Values from experiment

W ((110) face, single adatom binding energy, derived from desorption field relative to W adatom, for Ir) by measurement -> heat of adsorption 6 eV
W (initial heat, first amounts adsorbed, for H2) by measurement -> heat of adsorption 1.4831 eV
Pd ((111) face, for CO) by measurement -> heat of adsorption 1.48 eV
Co (P63/mmc, (0001) face, hcp, for CO) by measurement -> heat of adsorption 1.32 eV
Mo (polycrystal, desorption activation energy from mean surface lifetime, for I, 1350 to 1500 K) by measurement -> heat of adsorption 3.15 eV
W ((111) face, single W adatom on W surface, for W) by measurement -> heat of adsorption 6 eV
Pd (zero coverage, for CO) by measurement -> heat of adsorption 1.8 eV
Ni ((111) face, for Na) by measurement -> heat of adsorption 2.54 eV
Mo (bcc, per H atom, relative to free H atom, for H) by measurement -> heat of adsorption 2.84 eV
W (strong chemisorption, low coverage, for Ba) by measurement -> heat of adsorption 3.5 eV
GaAs (for As2) by measurement -> heat of adsorption 0.38 eV
W ((112) face, single adatom binding energy, derived from desorption field relative to W adatom, for Os) by measurement -> heat of adsorption 6.9 eV
CO2 (solid, desorption energy E/k per H2 molecule, solid condensed-gas substrate, for H2) by measurement -> heat of adsorption 0.0689 eV
Mo (polycrystal, desorption activation energy from mean surface lifetime, for Li, 1150 to 1320 K) by measurement -> heat of adsorption 3.14 eV
GaAs (for H) by measurement -> heat of adsorption 2.56 eV
Fe ((111) face, binding energy relative to free H atom, for H) by measurement -> heat of adsorption 2.8 eV
W ((111) face, binding energy of single W adatom, for W, 20 K) by measurement -> heat of adsorption 6 eV
NaCl (desorption energy of adatom, for Al) by measurement -> heat of adsorption 0.6 eV
Ni ((111) face, binding energy relative to free H atom, for H) by measurement -> heat of adsorption 2.74 eV
Cu (extended surface, bulk limit for clusters, for CO) by measurement -> heat of adsorption 0.58 eV
W ((111) face, single adatom binding energy, derived from desorption field relative to W adatom, for Ir) by measurement -> heat of adsorption 4.3 eV
Pd ((111) face, binding energy relative to free H atom, for H) by measurement -> heat of adsorption 2.6 eV
Mo ((110) face, isosteric heat, zero coverage limit, for Ag) by measurement -> heat of adsorption 2.91 eV
ZnO ((0001) face, Zn-terminated polar surface, approximate, for O2) by measurement -> heat of adsorption 1.8 eV